- Li (sublimation enthalpy): cohesive energy (experimental) 159.3 kJ/mol
- Ta (Im-3m, A2 (bcc), enthalpy of sublimation at 298 K, 298 K): cohesive energy (experimental) 781.6 kJ/mol
- Pb (Fm-3m, fcc): cohesive energy (experimental) 196.78 kJ/mol
- Mg (enthalpy of atomization at 298 K, 298 K): cohesive energy (experimental) 147.7 kJ/mol
- LiF (enthalpy of atomization): cohesive energy (experimental) 849 kJ/mol
- Pt (atomisation enthalpy at 298 K, from standard state, 298 K): cohesive energy (experimental) 565.7 kJ/mol
- Au (heat of sublimation): cohesive energy (experimental) 368 kJ/mol
- W (standard enthalpy of atomization, 298 K): cohesive energy (experimental) 850 kJ/mol